Measured properties

compound	Schottky barrier for electrons (experimental) [eV]
GaN (n-type, NH3 vapor cleaned, with Ag)	0.6
InP (n-type, highest reported value, with Al, 300 K)	0.5
Si ((111) face, n-type, not corrected for image-force lowering, with IrSi)	0.88
SiC (P63mc, 6H, n-type, CVD tungsten, annealed at 800 C for 2 h, with W, 298 K)	0.79
InP (n-type; same value quoted for several metals, with Ti)	0.48
GaAs (n-type; average where reported values spread, with Al, 300 K)	0.93
ZnO ((000-1) face, chemically cleaned, air-exposed, highest value, with Ag)	0.97
CdTe (film, n-type, (100) epitaxial layer, approximate, with Au)	0.75
InP ((110) face, n-type, clean UHV-cleaved surface, with Au)	0.43
GaAs ((100) face, n-type, 21 A Se interlayer, with Al)	0.39
GaAs (n-type, highest reported value, with Hf, 300 K)	0.82
InP (n-type; average where reported values spread, with Pd, 300 K)	0.41
Si ((100) face, n-type, epitaxial interface with inclined type-A (111) facets, with NiSi2)	0.65
ZnO ((0001) face, remote oxygen plasma cleaned, ideality factor 1.17, with Au)	0.71
Al2O3 (graphene contact, with C)	3.3
Si (n-type Si, with RhSi)	0.69